Experimental results

According to lab measurements, Ni1.8Ge (P63/mmc, B8) has a unit cell of a = 3.95 Å, c = 5.04 Å.

According to lab measurements, CaFe(SiO3)2 (diopside type, monoclinic) has a unit cell of a = 9.854 Å, b = 9.024 Å, c = 5.263 Å.

In the laboratory, ZrO2 (monoclinic, 303 K) shows a unit cell of a = 5.142 Å, b = 5.206 Å, c = 5.313 Å.

In the laboratory, Pd0.9Pt0.1H0.35 (powder, β, fcc metal lattice, tritide (H is tritium), unaged, H content estimated from pressure-composition curve, 298 K) shows a unit cell of a = 3.966 Å.

According to lab measurements, SrGa2Si2O8 (feldspar (celsian-like)) has a unit cell of a = 8.481 Å, b = 13.142 Å, c = 14.444 Å.

According to lab measurements, Mg2Ge (300 K) has a unit cell of a = 6.393 Å.

In the laboratory, TaN0.96 (Fm-3m, polycrystal, B1, average of shock-synthesized samples, composition inferred from lattice parameter) shows a unit cell of a = 4.33 Å.

According to lab measurements, PtO (P42/mmc, tetragonal) has a unit cell of a = 3.04 Å, c = 5.34 Å.

In the laboratory, CsO2 (I4/mmm, CaC2 type, larger face-centred tetragonal cell) shows a unit cell of a = 6.29 Å.

In the laboratory, AlTa3 (P42/mnm, sigma) shows a unit cell of a = 9.97 Å, c = 5.19 Å.

In the laboratory, BaBe(PO4)F (babefphite) shows a unit cell of a = 6.889 Å, b = 16.814 Å, c = 6.902 Å.

According to lab measurements, CoFeF5(H2O)7 (powder, triclinic, 298 K) has a unit cell of a = 6.506 Å, b = 8.991 Å, c = 10.464 Å.

According to lab measurements, YAl3(BO3)4 (R32, huntite type) has a unit cell of a = 9.295 Å, c = 7.243 Å.

In the laboratory, Ni3Nb (δ, orthorhombic Cu3Ti type) shows a unit cell of a = 5.106 Å, b = 4.251 Å, c = 4.536 Å.

According to lab measurements, LiY9(SiO4)6O2 (P63/m, apatite, 295 K) has a unit cell of a = 9.338 Å, c = 6.732 Å.

According to lab measurements, NH4Cl (CsCl type, 88 K) has a unit cell of a = 3.82 Å.

In the laboratory, Ba2AsSe4(OH)(H2O)2 shows a unit cell of a = 8.992 Å, b = 9.967 Å, c = 6.34 Å.

In the laboratory, Ti2Mn (Fd-3m, E9_3) shows a unit cell of a = 11.31 Å.

In the laboratory, Th (Im-3m, β, bcc, high-temperature phase, stable 1400 to 1750 C) shows a unit cell of a = 4.11 Å.

According to lab measurements, SmH2 (Fm-3m, fluorite type) has a unit cell of a = 5.376 Å.

According to lab measurements, Er3Al2 (P42/mnm, Zr3Al2 type) has a unit cell of a = 8.123 Å.

According to lab measurements, Pu (β, 463 K) has a unit cell of a = 9.284 Å, b = 10.463 Å, c = 7.859 Å.

According to lab measurements, NbC has a unit cell of a = 4.454 Å.

In the laboratory, CoGeO3 (orthopyroxene) shows a unit cell of a = 18.77 Å, b = 8.99 Å, c = 5.35 Å.